Reported measurements

Ca5(PO4)3F (at 589 nm, apatite, natural crystal from Minot, decolourised by heating to 320 C, along c) by measurement -> refractive index 1.6317
PbF2 (at 700 nm, cubic) by measurement -> refractive index 1.755